The bandgap in Kr amounts to 11.61 eV.

The valence and conduction bands of KYbSiS4 are separated by 2.34 eV.